LiIO3 possesses a forbidden gap of 4.37 eV. Dy2O2Bi is a metal (E_g = 0 eV).